{"formula": "WSi2 (silicide layer grown from molten Si on W, for Si, 1703 K)", "source": "lab-measured", "diffusion coefficient [cm²/s]": 1.9e-08}
{"formula": "Cu (for Cu, 1123 K)", "source": "lab-measured", "diffusion coefficient [cm²/s]": 1.53e-10}
{"formula": "Fe (Im-3m, α, ferromagnetic, for Cu, 963 K)", "source": "lab-measured", "diffusion coefficient [cm²/s]": 4.81e-14}
{"formula": "CoO (chemical diffusion coefficient, undoped, pO2 0.21 atm, for Co, 1273 K)", "source": "lab-measured", "diffusion coefficient [cm²/s]": 8.5e-07}
{"formula": "CuI (γ, interdiffusion, about 5 mol% concentration difference, for Ag, 645 K)", "source": "lab-measured", "diffusion coefficient [cm²/s]": 5.5e-06}
{"formula": "Al47Ni18Fe35 (bcc, ternary interdiffusion, main coefficient, Fe as solvent, solvent-fixed frame, for Ni, 1277 K)", "source": "lab-measured", "diffusion coefficient [cm²/s]": 1.6e-11}
{"formula": "Fe (α, dilute solid solution, for B, 1073 K)", "source": "lab-measured", "diffusion coefficient [cm²/s]": 2.3e-07}
{"formula": "SiO2 (amorphous, film, typical value, thermally grown oxide, for P, 1173 K)", "source": "lab-measured", "diffusion coefficient [cm²/s]": 1e-18}